composition	static permittivity (lab-measured)
Ga0.1Al0.9PO4 (clamped, at 30 MHz, along a)	5.34
SrSO4 (celestite, along c)	8.3
Ba0.7Sr0.3TiO3 (film, 140 nm film, MOD, Pt electrodes)	420
Al2O3 (R-3c, ceramic, α (corundum), at 1 MHz, 99.9% alumina, grain size 1-6 um, 298 K)	9.8